For Ag₂MnSnS₄, $E_g$ = 2.0 eV.

It takes approximately 2.15 eV to lift an electron across the band gap of Na₈Eu₂(Ge₂S₆)₂.